Experiment gives BaTiO3 (ceramic, hydrothermal powder, sintered 1200 C, 5.83 g/cm3, grain size 2.1 um, 293 K) a static permittivity of 3300.

Experiment gives Gd2(MoO4)3 (orthorhombic, small-signal, along c, 298 K) a static permittivity of 10.

Experiment gives Pb0.45Ca0.55(Fe0.5Nb0.5)0.95Zr0.05O3 (ceramic, at microwave frequency) a static permittivity of 87.

Experiments find that C (diamond) has a static permittivity of 5.7.

Experiment gives BaGa0.6Fe11.4O19 (ceramic, M-type hexaferrite, 6.5% porous, sintered with 3 wt% Bi2O3) a static permittivity of 15.

Experiment gives Mg4Ta2O9 (ceramic, at microwave frequency, sintered at 1200 C) a static permittivity of 14.

Experiment gives PbZr0.15Ti0.85O3 (film, tetragonal perovskite, at 1 kHz, sol-gel film on Pt/Ti/Si) a static permittivity of 210.

Experiment gives SiO2 (amorphous, quartz glass) a static permittivity of 3.8.

Experiment gives CuFe2O4 (at 6.6 cm wavelength, quenched from 1000 °C, 298 K) a static permittivity of 9.3.

Experiments find that SrZrO3 (ceramic, at 9 GHz, conventional solid-state powder) has a static permittivity of 30.

Experiment gives KAlSi3O8 (orthoclase (adularia), at radio frequency, along a) a static permittivity of 5.5.

Experiments find that Ba8Nb4Ti3O24 (ceramic, at 5.5 GHz) has a static permittivity of 48.

Experiment gives BaTiO3 (constant strain (clamped), along a) a static permittivity of 1970.

Experiments find that BaTiO3 (4mm, constant stress, in the basal plane) has a static permittivity of 2920.

Experiment gives Al0.6Sc0.4N (typical value) a static permittivity of 16.

Experiments find that CaMg(CO3)2 (dolomite, at radio frequencies, in the basal plane) has a static permittivity of 7.5.